Reported measurements

By experiment, one obtains for Be2SiO4 (phenacite, 298 to 773 K) a linear thermal expansion coefficient of 5.68 10⁻⁶/K. Measurements on SiO2 (low quartz, along c, 273 to 833 K) yield a linear thermal expansion coefficient of 14 10⁻⁶/K.